[lab-measured] Hf (iodide hafnium, 0.72% Zr): Vickers hardness = 152 kgf/mm²
[lab-measured] SiC (ceramic, HV1 load): Vickers hardness = 2900 kgf/mm²